Reported measurements

Task: give the experimental result for Si (crystalline).
Answer: melting point 1415 °C

Q: What melting point has been measured for InCl?
A: 225 °C.

Task: give the experimental result for HfBe2 (incongruent).
Answer: melting point 1330 °C

Q: What melting point has been measured for BaH2?
A: 1200 °C.

Q: What melting point has been measured for BeO?
A: 2590 °C.

Q: What melting point has been measured for CaSi2?
A: 1040 °C.

Task: give the experimental result for KHSO4.
Answer: melting point 200 °C

Q: What melting point has been measured for SmGa4S7 (incongruent)?
A: 1177 °C.

Q: What melting point has been measured for O3 (solid)?
A: -192.7 °C.

Task: give the experimental result for Ca5Al6O14.
Answer: melting point 1485 °C

Q: What melting point has been measured for Ti (β (bcc))?
A: 1670 °C.

Task: give the experimental result for Na2FeS2 (incongruent).
Answer: melting point 660 °C